Laboratory data

When Fe81.9B12.6Si3.4C1.9Mn0.2 (amorphous, as-quenched metallic glass, 296 K) is measured, the density is 7.387 g/cm³.
When NaYGeO4 (Pna21, γ-Ca2SiO4 type, X-ray density) is measured, the density is 4.15 g/cm³.
When Fe (bcc, 298 K) is measured, the density is 7.88 g/cm³.
Researchers measured ZnAs2 (orthorhombic) and found that its density is 5.08 g/cm³.
Researchers measured Sb2Te3 (585 K) and found that its density is 6.349 g/cm³.
Researchers measured S (orthorhombic, natural mineral, specific gravity) and found that its density is 2.1 g/cm³.
When (ZrO2)0.97(Y2O3)0.03 (ceramic, tetragonal, co-precipitated starting powder) is measured, the density is 6.02 g/cm³.
Researchers measured Cu2BaSnS4 (trigonal, X-ray density from lattice parameters) and found that its density is 4.616 g/cm³.
When Cs3Bi (X-ray density) is measured, the density is 5 g/cm³.
When NiO(OH) is measured, the density is 4.15 g/cm³.
When NaCl(H2O)2 (P21/c, hydrohalite) is measured, the density is 1.654 g/cm³.
Researchers measured FeIn2S4 (Fd-3m, indite, spinel) and found that its density is 4.59 g/cm³.
Researchers measured PuSi2 (β, AlB2 type (pseudo)) and found that its density is 9.18 g/cm³.
Researchers measured NH4NO3 (Pm-3m, G0_8 cubic, above 125.2 C) and found that its density is 1.55 g/cm³.
Researchers measured MgCO3(H2O)3 (P21/c, nesquehonite) and found that its density is 1.837 g/cm³.
When Mg2SiO4 (Pnma, polycrystal, forsterite, theoretical density, 298 K) is measured, the density is 3.223 g/cm³.
Researchers measured MnS (alabandite) and found that its density is 4.054 g/cm³.
When BaFeSi4O10 (gillespite) is measured, the density is 3.33 g/cm³.
Researchers measured OsSbTe (P21/c, arsenopyrite type, 298 K) and found that its density is 10.96 g/cm³.
Researchers measured PtFe (tetraferroplatinum, tetragonal) and found that its density is 15.16 g/cm³.
When NH4Al(SO4)2(H2O)12 (tschermigite, 293 K) is measured, the density is 1.64 g/cm³.
When Sb (trigonal) is measured, the density is 6.69 g/cm³.
When Cs2CdSn3Se8 (orthorhombic, calculated from X-ray cell) is measured, the density is 4.845 g/cm³.
When FeS2 (Pa-3, pyrite, given as specific gravity) is measured, the density is 5.02 g/cm³.